Measurements on Er(OH)MoO4 (hydrothermally grown, monoclinic) yield a unit cell of a = 5.15 Å, b = 12.31 Å, c = 6.63 Å.
Measurements on Sm4Ge3S12 (hexagonal) yield a unit cell of a = 19.19 Å, c = 7.95 Å.
Measurements on WS2 yield a unit cell of a = 3.18 Å.
By experiment, one obtains for FeO(OH) (lepidocrocite (γ)) a unit cell of a = 3.88 Å, b = 12.54 Å, c = 3.07 Å.
Measurements on LaSeF (P4/nmm, β, PbFCl type) yield a unit cell of a = 4.14 Å, c = 7.17 Å.
By experiment, one obtains for Mg17Eu2 (P63/mmc, Ni17Th2 type) a unit cell of a = 10.49 Å, c = 10.33 Å.
Measurements on NH4AlSi3O8(H2O)0.5 (high sanidine, 298 K) yield a unit cell of a = 8.804 Å, b = 13.024 Å, c = 7.183 Å.
By experiment, one obtains for NiS (millerite) a unit cell of a = 9.591 Å, c = 3.145 Å.
By experiment, one obtains for TmNi1.56Ge2.20 (CeAl2Ga2 type) a unit cell of a = 3.985 Å, c = 9.596 Å.
By experiment, one obtains for NbN1.02 (ε, hexagonal) a unit cell of a = 2.959 Å, c = 11.272 Å.
By experiment, one obtains for Fe23C3B3 (Fm-3m, Cr23C6 type, boron-rich side, approximate composition) a unit cell of a = 10.63 Å.
By experiment, one obtains for Na61Ca32K19(Al6Si6O24)14(SO4)26Cl2F6(H2O)2 (sacrofanite, 303 K) a unit cell of a = 12.899 Å, c = 74.255 Å.
Measurements on CoAl2O4 (Fd-3m, spinel) yield a unit cell of a = 8.06 Å.
Measurements on Ni2Sm7Si6O23(OH)3 (R3c) yield a unit cell of a = 10.58 Å, c = 36.74 Å.
By experiment, one obtains for LiIn (Fd-3m, NaTl type, 300 K) a unit cell of a = 6.79 Å.
Measurements on BeB12 (δ) yield a unit cell of a = 5.46 Å, c = 12.42 Å.